| formula | unit cell, measured |
|---|---|
| SiO2 (Fd-3m, cristobalite (C9 type)) | a = 7.12 Å |
| PuP (fcc) | a = 5.664 Å |
| (ZnS)0.949(CuInS2)0.051 (F-43m, zincblende) | a = 5.422 Å |
| Ca3Sm(PO4)3 (I-43d, powder, eulytite) | a = 9.875 Å |
| Rb2MoCl6 (Fm-3m, powder, K2PtCl6 type) | a = 9.99 Å |
| Bi2WO6 (orthorhombic) | a = 5.464 Å, b = 5.432 Å, c = 16.44 Å |
| BiGaO3 (orthorhombic) | a = 5.416 Å, b = 5.134 Å, c = 9.937 Å |
| NaI | a = 6.47 Å |
| Ce2S3 (I-43d, γ, Th3P4-defect structure) | a = 8.631 Å |
| RbInSnSe4 (monoclinic) | a = 7.81 Å, b = 12.653 Å, c = 18.706 Å |
| LiFePO4 (powder, olivine) | c = 4.691 Å |
| CoTaTi (P63/mmc, MgZn2 type (C14)) | a = 4.892 Å, c = 8.14 Å |
| V (Im-3m, bcc, 298 K) | a = 3.034 Å |
| AgLa3SiS7 (hexagonal) | a = 10.39 Å |
| Mg3SiO4F2 (fluor-norbergite) | a = 8.727 Å, b = 10.271 Å, c = 4.709 Å |
| Li9.356Mn6.176Ni16.068O32 (Fm-3m, powder, ordered rocksalt, quenched from oxygen anneal) | a = 8.283 Å |
| Re24Ti5 (I-43m, A12) | a = 9.587 Å |
| Ca2NF (rocksalt-based) | a = 4.937 Å |
| Bi0.48La0.02Na0.5TiO3 (ceramic, perovskite, rhombohedral, pseudocubic cell, 298 K) | a = 3.922 Å |
| Tl2Ba2CuO6 (I4/mmm, pseudo-tetragonal cell) | a = 3.9 Å |
| Na2Ca3(CO3)4 (pseudo-orthorhombic Pnma cell; true symmetry P1n1; recovered from high pressure) | a = 7.436 Å, b = 15.72 Å, c = 8.196 Å |
| ZnMn3O7(H2O)3 (R-3, chalcophanite) | a = 7.53 Å, c = 20.79 Å |
| NH4NO3 (IV) | a = 5.724 Å, b = 5.455 Å, c = 4.945 Å |
| MgTiO3 (R-3, powder, geikielite, average of database entries, 298 K) | a = 5.056 Å, c = 13.902 Å |